[lab-measured] AgCl (Fm-3m, (100) face, NaCl type, along [100]): Knoop hardness = 6.3 kgf/mm²
[lab-measured] Cr (Im-3m, (110) face, bcc, along [001]): Knoop hardness = 159 kgf/mm²
[lab-measured] YAlO3 (Pnma, distorted perovskite): Knoop hardness = 1320 kgf/mm²
[lab-measured] SiO2 (amorphous, Type IV, dry synthetic): Knoop hardness = 600 kgf/mm²
[lab-measured] SiC (ceramic, 2 kg load, sintered, density 3.13 g/cm3): Knoop hardness = 1920 kgf/mm²
[lab-measured] SiO2 (quartz, 0.1 kgf load): Knoop hardness = 1000 kgf/mm²
[lab-measured] ZnS (Cleartran grade): Knoop hardness = 160 kgf/mm²
[lab-measured] SiO2 (quartz): Knoop hardness = 788 kgf/mm²
[lab-measured] CrB (orthorhombic): Knoop hardness = 2100 kgf/mm²
[lab-measured] ZnSe: Knoop hardness = 137 kgf/mm²
[lab-measured] AuSn2: Knoop hardness = 121 kgf/mm²
[lab-measured] Ce2(SO4)3(H2O)9 (P63/m, along c): Knoop hardness = 150 kgf/mm²
[lab-measured] WC (120 g load): Knoop hardness = 1800 kgf/mm²
[lab-measured] SiO2 (quartz, 500 g load): Knoop hardness = 740 kgf/mm²
[lab-measured] CdSe ((10-10) face, 25 g load, indenter parallel to [0001]): Knoop hardness = 44 kgf/mm²
[lab-measured] Al2O3 (R-3c, corundum, Verneuil, indenter axis parallel to c, after thermal treatment, along c): Knoop hardness = 2450 kgf/mm²
[lab-measured] Zn (polycrystal, as cast): Knoop hardness = 34 kgf/mm²
[lab-measured] Mg3Si4O10(OH)2 (talc, approximate value): Knoop hardness = 20 kgf/mm²
[lab-measured] MgO (Fm-3m, (110) face, rocksalt, along [1-10]): Knoop hardness = 810 kgf/mm²
[lab-measured] Cu (wire-bonding ball): Knoop hardness = 50 kgf/mm²
[lab-measured] LiB3O5 (Pna21, approximate): Knoop hardness = 500 kgf/mm²
[lab-measured] Al2O3 ((11-20) face): Knoop hardness = 2550 kgf/mm²
[lab-measured] SiO2 (amorphous): Knoop hardness = 500 kgf/mm²
[lab-measured] Al2SiO4F2 (topaz, 25 g load): Knoop hardness = 1250 kgf/mm²
[lab-measured] MgAl2O4 (Fd-3m, ceramic, spinel, Al2O3:MgO ratio 1.06): Knoop hardness = 1350 kgf/mm²
[lab-measured] Al2O3 (white fused alumina abrasive grit, 100 g load): Knoop hardness = 2120 kgf/mm²
[lab-measured] Al2O3 (corundum, 100 g load): Knoop hardness = 2000 kgf/mm²
[lab-measured] KCl (NaCl type): Knoop hardness = 8 kgf/mm²
[lab-measured] Au: Knoop hardness = 69 kgf/mm²
[lab-measured] SiC (HK0.1, 298 K): Knoop hardness = 2450 kgf/mm²
[lab-measured] Al2O3 (ceramic, 100 g load, 298 K): Knoop hardness = 2360 kgf/mm²
[lab-measured] UBe13 (approximate value, 298 K): Knoop hardness = 1300 kgf/mm²